The accepted value for the energy gap of magnesium silicon diphosphide (MgSiP2) is 2.03 eV. SrSn(PO4)2 (Eg = 3.76 eV) is a wide-gap material.